Laboratory data

Measurements on Lu (hexagonal) yield a melting point of 1929 K.

By experiment, one obtains for Gd2O3 (X-type cubic, recommended value) a melting point of 2693 K.